Reported measurements

ZrO2 (ceramic, technical ceramic, density 5.5 g/cm3) by measurement -> linear thermal expansion coefficient 10 10⁻⁶/K